Measured properties

Measurements on GaAs (shallow acceptor, for Be) yield a defect level above the valence band of 0.03 eV.
Measurements on Ge (acceptor, for Cu) yield a defect level above the valence band of 0.041 eV.
By experiment, one obtains for GaAs (from surface Fermi-level pinning position, for As antisite) a defect level above the valence band of 0.5 eV.
By experiment, one obtains for GaAs (acceptor, upper of two levels, semi-insulating, for Ga antisite (GaAs) related defect with trigonal symmetry) a defect level above the valence band of 0.5 eV.
By experiment, one obtains for GaP (acceptor, neutral to singly ionized (0/-), substitutional Ga site, for Co) a defect level above the valence band of 0.41 eV.
Measurements on Si (level of the isolated lattice vacancy, p-type, for vacancy) yield a defect level above the valence band of 0.13 eV.
By experiment, one obtains for Al0.76Ga0.24As (deep acceptor on Ga site, optical threshold for hole photoionisation, for Fe) a defect level above the valence band of 0.78 eV.
Measurements on Si ((111) face, 0/- level, amphoteric, at the (111) Si/SiO2 interface, not bulk, for P_b centre (trivalent Si dangling bond at Si/SiO2 interface)) yield a defect level above the valence band of 0.8 eV.
Measurements on Si (hole trap, for Fe2V2 complex (two interstitial Fe + divacancy)) yield a defect level above the valence band of 0.085 eV.
Measurements on GaAs (film, hole trap in Be-doped p-type, beta-irradiated; proposed assignment, for As vacancy) yield a defect level above the valence band of 0.08 eV.
By experiment, one obtains for SiC (R3m, 15R, acceptor, one of inequivalent lattice sites, for Al) a defect level above the valence band of 0.221 eV.
Measurements on GaN (donor, 0/+ transition, for C_N-H_i complex) yield a defect level above the valence band of 0.15 eV.
Measurements on Si (for Pd) yield a defect level above the valence band of 0.33 eV.
Measurements on Ge (acceptor, ionization energy, for Hg) yield a defect level above the valence band of 0.092 eV.
By experiment, one obtains for La2CuO4 (acceptor, thermal activation energy, lightly oxygen-doped, for excess O) a defect level above the valence band of 0.035 eV.
Measurements on GaN (P63mc, acceptor, one of several Zn levels, for Zn) yield a defect level above the valence band of 0.65 eV.
By experiment, one obtains for InP (approximate, Fe3+/Fe2+ transition, 5E ground state of Fe2+, optical threshold, for Fe) a defect level above the valence band of 0.75 eV.
Measurements on GaAs (acceptor, associated with As vacancy, for As vacancy) yield a defect level above the valence band of 0.12 eV.
Measurements on C (diamond, acceptor, effective-mass-like, for B) yield a defect level above the valence band of 0.368 eV.
Measurements on Ge (for Cu) yield a defect level above the valence band of 0.041 eV.
Measurements on GaAs (acceptor, first of two levels, for Fe) yield a defect level above the valence band of 0.37 eV.
By experiment, one obtains for Ge (acceptor, upper of two levels, for Mn) a defect level above the valence band of 0.37 eV.
By experiment, one obtains for SiC (3C, acceptor, for Al) a defect level above the valence band of 0.277 eV.
Measurements on Ge (diamond, acceptor, for Ga) yield a defect level above the valence band of 0.0108 eV.